Reported measurements

compound	unit cell (experimental)
PdSn (MnP type (B31), Pbnm setting)	a = 6.32 Å, b = 6.13 Å, c = 3.87 Å
Na57Ga57Si135O384 (Fd-3m, powder, faujasite)	a = 25 Å
KNH2 (Fm-3m, γ)	a = 6.11 Å
K2Ca5(SO4)6(H2O) (goergeyite)	a = 17.51 Å, b = 6.82 Å, c = 18.21 Å
Ba(BrO3)2(H2O) (monoclinic)	a = 9.07 Å, b = 7.9 Å, c = 9.64 Å
Cu2SnTe3 (cubic)	a = 6.05 Å
Cr2S3 (P-31c)	a = 5.94 Å, c = 11.19 Å
Fe0.4SnMo6S8	c = 11.3 Å
ZrC0.40N0.50 (Fm-3m, polycrystal, NaCl type)	a = 4.63 Å
Cr0.7Mn0.3I2 (β, monoclinic CrI2 type, B2/m setting, unique axis c, gamma 113.66 deg)	a = 7.44 Å, b = 7.45 Å, c = 3.98 Å
BaSiF6 (R-3m, 180 K)	a = 7.2 Å, c = 7.02 Å
In2Mo6Te6 (P63/m, powder, Tl2Mo6Se6 type)	a = 9.33 Å, c = 4.59 Å